Laboratory data

Task: give the experimental result for Ru (hP2, for Ru-Ru, 298 K).
Answer: bond length 2.65 Å

Q: What bond length has been measured for Zn3(BO3)2 (C2/c, monoclinic, B(2)-O(4), for B-O)?
A: 1.374 Å.

Q: What bond length has been measured for K2Zr2O5 (Pnna, β, shortest of six Zr-O distances, for Zr-O)?
A: 2.01 Å.

Q: What bond length has been measured for YMnO3 (hexagonal, equatorial Mn-O3, for Mn-O, 298 K)?
A: 2.0631 Å.

Task: give the experimental result for BaS (Fm-3m, NaCl type, for Ba-S).
Answer: bond length 3.18 Å

Q: What bond length has been measured for CaMoO4 (scheelite, for Mo-O)?
A: 1.75 Å.

Task: give the experimental result for MgSO4(H2O)4 (water H2O(4), first H, for O-H).
Answer: bond length 0.958 Å

Task: give the experimental result for Ca2(SiO3)(OH)2 (hillebrandite, average over Ca-O polyhedra, refined structure, for Ca-O).
Answer: bond length 2.414 Å

Q: What bond length has been measured for CdO (Fm-3m, rock salt, for Cd-O, 298 K)?
A: 2.35 Å.

Task: give the experimental result for V3As (Pm-3n, A15, for V-V).
Answer: bond length 2.38 Å

Task: give the experimental result for YBa2Cu3O6.91 (Pmmm, orthorhombic, Ba-O(4), O site partially occupied, for Ba-O).
Answer: bond length 2.879 Å

Task: give the experimental result for Ca2(HSeO3)2(Se2O5) (C2/c, shortest of six Se-O distances, for Se-O).
Answer: bond length 1.636 Å

Task: give the experimental result for Ti (Im-3m, β, for Ti-Ti, 1173 K).
Answer: bond length 2.864 Å

Q: What bond length has been measured for ZnF2(Pb5(CrO4)3SiO4)2 (P-1, hemihedrite, Cr(3)-O(10), for Cr-O)?
A: 1.64 Å.

Q: What bond length has been measured for Mg (hcp, for Mg-Mg)?
A: 3.196 Å.

Task: give the experimental result for Zn5(OH)8(NO3)2(H2O)2 (C2/m, octahedral Zn(2)-OH, two bonds, for Zn-O).
Answer: bond length 2.089 Å